Values from experiment

Experiment gives BaMgF4 (isothermal, 293 K) a piezoelectric coefficient d35 of -1.2 pC/N.